Measurements on Si3N4 (at 589 nm, α, in the basal plane) yield a refractive index of 2.05.
Measurements on GaP (F-43m, at 1030 nm, zincblende) yield a refractive index of 3.1.